Experimental results

Th(SO4)2 (assessed value, from decomposition pressures and drop calorimetry, 298 K) | measured | formation enthalpy -606 kcal/mol
Ag2S (orthorhombic, 298 K) | measured | formation enthalpy -7.8 kcal/mol
FeS (α, iron-rich pyrrhotite, 298 K) | measured | formation enthalpy -24 kcal/mol
Sb2S3 (291 K) | measured | formation enthalpy -36 kcal/mol
Tb2O3 | measured | formation enthalpy -437 kcal/mol
Be2C (298.15 K) | measured | formation enthalpy -28 kcal/mol
CoS (β, 298 K) | measured | formation enthalpy -20 kcal/mol
XeF2 (solid, 298 K) | measured | formation enthalpy -39 kcal/mol
CuSiO3(H2O) (dioptase) | measured | formation enthalpy -325 kcal/mol
Mg3Si2O5(OH)4 (serpentine, 298 K) | measured | formation enthalpy -1020 kcal/mol
SrCO3 (298 K) | measured | formation enthalpy -291 kcal/mol
Na2C2 | measured | formation enthalpy 4.1 kcal/mol
Mg3N2 (298 K) | measured | formation enthalpy -116 kcal/mol
UO3 (298 K) | measured | formation enthalpy -292 kcal/mol
SrCO3 (strontianite, 298 K) | measured | formation enthalpy -292 kcal/mol
CsHSO4 | measured | formation enthalpy -283 kcal/mol
BaO | measured | formation enthalpy -130 kcal/mol
YCl3 (γ, 298 K) | measured | formation enthalpy -235 kcal/mol
RbF (298 K) | measured | formation enthalpy -132 kcal/mol
UO2 (298 K) | measured | formation enthalpy -260 kcal/mol
Co(OH)3 (298 K) | measured | formation enthalpy -175 kcal/mol
NiSe (298 K) | measured | formation enthalpy -14 kcal/mol
LiBr(H2O)2 (298 K) | measured | formation enthalpy -230 kcal/mol
CoCl2 (298 K) | measured | formation enthalpy -78 kcal/mol
Na3BiO4 (298 K) | measured | formation enthalpy -288 kcal/mol
BP (298 K) | measured | formation enthalpy -28 kcal/mol
CaSO4(H2O)2 (298 K) | measured | formation enthalpy -482 kcal/mol
C8Cs (298 K) | measured | formation enthalpy -20 kcal/mol
CaSO4(H2O)2 (298 K) | measured | formation enthalpy -479 kcal/mol
OsS2 (298 K) | measured | formation enthalpy -35 kcal/mol
K2CrO4 (298 K) | measured | formation enthalpy -331 kcal/mol
CuCl (298 K) | measured | formation enthalpy -31 kcal/mol